compound, source, hyperfine field [kOe]
"SrMnO3 (at Sn impurity nuclei, value for 0 K, field positive, for Sn, 0 K)", experimental, 20
"Ho0.81Lu0.19 (low temperature, in 37.2 kOe applied field, for Lu)", experimental, 787
"LaFe2 (amorphous, average over Fe sites, for Fe)", experimental, 310
"NpMn2 (polycrystal, Laves phase, Np site, approximate, for Np)", experimental, 400